Band gap
- CdLa2S4: 2.6 eV
- GaS: 2.5 eV